Measured properties

composition, source, bond length [Å]
"P (γ-P4, within P4 molecules, low-temperature phase, for P-P)", measured, 2.17
"AgI (P63mc, wurtzite, for Ag-I, 298 K)", measured, 2.81
"(NH4)4P4O12 (Cmce, P(2)-O(4), shared oxygen, for P-O)", measured, 1.59
"YBa2Cu3O7 (orthorhombic, Cu(2)-O(1) bond, for Cu-O)", measured, 2.3469
"Mo6Br12(H2O)2 (I4/m, tetragonal, for Mo-Mo)", measured, 2.63
"CuO (C2/c, tenorite, shortest of two distances, for Cu-O)", measured, 1.951
"Na4Ge9O20 (I41/a, shortest, tetrahedral Ge, for Ge-O)", measured, 1.73
"Tm (to 6 neighbours in adjacent layers, for Tm-Tm, 298 K)", measured, 3.447